Laboratory data

Measurements on Th2S3 (orthorhombic) yield a density of 7.87 g/cm³.
Measurements on S7NH (Pnma, orthorhombic) yield a density of 2.01 g/cm³.
By experiment, one obtains for PrBa2HfO5.5 (Fm-3m) a density of 7.268 g/cm³.
Measurements on VBr3 yield a density of 4.44 g/cm³.
By experiment, one obtains for TiN (Fm-3m, cubic, Fm3m, theoretical (X-ray) density) a density of 5.388 g/cm³.
By experiment, one obtains for CaI2 (Eu-doped scintillator) a density of 3.96 g/cm³.
By experiment, one obtains for MoS2 a density of 4.96 g/cm³.
By experiment, one obtains for PtSi (Pnma, MnP type) a density of 12.4 g/cm³.
Measurements on ThGeO4 (I41/a, scheelite (α)) yield a density of 8.05 g/cm³.
Measurements on ZrSiO4 (tetragonal, 293 K) yield a density of 4.56 g/cm³.
Measurements on Nd(NO3)3(H2O)6 (P-1) yield a density of 2.26 g/cm³.
Measurements on MgF2 yield a density of 3.148 g/cm³.
Measurements on Yb2O2S yield a density of 8.69 g/cm³.
By experiment, one obtains for Cu2CoGeTe4 (orthorhombic, X-ray density) a density of 6.09 g/cm³.
Measurements on K2B4O7(H2O)8 (monoclinic) yield a density of 1.74 g/cm³.
By experiment, one obtains for Co (polycrystal, wrought metal) a density of 8.85 g/cm³.
Measurements on Er2(SO4)3(H2O)8 (monoclinic) yield a density of 3.217 g/cm³.
By experiment, one obtains for Ni0.776Fe0.224 (78.5Ni-21.5Fe by weight, rapidly cooled) a density of 8.6 g/cm³.
By experiment, one obtains for BaFeF5 (tetragonal, directly measured density) a density of 4.49 g/cm³.
Measurements on Cu2O (cuprite, specific gravity) yield a density of 6.1 g/cm³.
By experiment, one obtains for Hg(NO3)2 a density of 4.39 g/cm³.
Measurements on NbI4 (orthorhombic, 298 K) yield a density of 5.6 g/cm³.
By experiment, one obtains for RbH (Fm-3m, B1) a density of 2.65 g/cm³.
Measurements on TlSb2F7 (P21/c, monoclinic) yield a density of 5.397 g/cm³.